## Sn (white, cast, 298 K)
Experimental results
density: 7.29 g/cm³